Researchers measured KMg3AlSi3O10(OH)2 (phlogopite, mean of octahedron, for Mg-O) and found that its bond length is 2.06 Å.
When S (P21/c, β-S8 (monoclinic), mean, molecules on ordered sites, for S-S, 218 K) is measured, the bond length is 2.048 Å.
When LiBH4 (P63mc, hexagonal P63mc, three short contacts in basal plane, for Li-B, 535 K) is measured, the bond length is 2.55 Å.
Researchers measured Mn2N0.86 (P6322, hexagonal, for Mn-N) and found that its bond length is 1.99 Å.
Researchers measured La2CoMnO6 (double perovskite, mean over mixed Mn/Co site octahedron, for Mn-O, 298 K) and found that its bond length is 1.973 Å.
Researchers measured Cs2Pt(CN)4(N3)0.25(H2O)0.5 (for Pt-Pt, 298 K) and found that its bond length is 2.877 Å.
When TbB4 (P4/mbm, UB4 type, B(1)-B(1)', inter-octahedral along c, for B-B) is measured, the bond length is 1.63 Å.
When HfO2 (fluorite, for Hf-O) is measured, the bond length is 2.21 Å.
Researchers measured S (orthorhombic, within S8 ring molecule, for S-S) and found that its bond length is 2.08 Å.
When La (Fm-3m, fcc, for La-La, 298 K) is measured, the bond length is 3.73 Å.
Researchers measured GaO(OH) (Pnma, powder, α, diaspore type, deuterated sample (GaOOD), for O-D, 298 K) and found that its bond length is 0.995 Å.
Researchers measured ReCl3 (for Re-Re) and found that its bond length is 2.489 Å.